MnS (green, 298 K) | experimental | formation enthalpy -48.8 kcal/mol